Reported measurements

[lab-measured] HoCo12B6 (R-3m, for Ho, 1.5 K): ordered moment = 8.89 μB
[lab-measured] YNiO3 (Ni4+ site, contracted octahedra, for Ni): ordered moment = 0.7 μB
[lab-measured] CeCu2Si2 (spin-density-wave A phase, for Ce): ordered moment = 0.1 μB
[lab-measured] CsVCl3 (P63/mmc, CsNiCl3 type, for V): ordered moment = 1.97 μB